Measured properties

Ca0.93Pr0.07(Li0.3333Nb0.6667)0.95Zr0.05O3 (ceramic, orthorhombic perovskite, microwave frequency, oxygen-deficient (O3-delta), over 96% dense) by measurement -> static permittivity 30.2
PbNb2O6 (ceramic, orthorhombic tungsten bronze, approximate) by measurement -> static permittivity 220
LiTaO3 (R3c, congruent composition, constant strain (clamped), along c) by measurement -> static permittivity 41
SiO2 (amorphous, quartz glass, quartz glass, >95% SiO2, 10^3-10^10 Hz) by measurement -> static permittivity 3.78
GaAs (DC) by measurement -> static permittivity 12.5
CdSe (P63mc, wurtzite, directional average) by measurement -> static permittivity 9.4
Na0.5Bi0.5TiO3 (ceramic, at 1 kHz) by measurement -> static permittivity 629
Pb0.5Ca0.5Fe0.5Ta0.5O3 (ceramic, microwave frequency, about 96% dense, not corrected for porosity) by measurement -> static permittivity 83